Values from experiment

Experiments find that PbIn2S4 (monoclinic) has a monoclinic angle β of 95 °.

Experiment gives AlSeI (monoclinic) a monoclinic angle β of 94 °.

Experiment gives (NH4)Ga1.95Fe1.05(PO4)3(H2O)2 (monoclinic) a monoclinic angle β of 108.47 °.

Experiments find that Na2Mn5FeAl(PO4)6 (bobfergusonite, natural mineral, P21/n setting) has a monoclinic angle β of 97.21 °.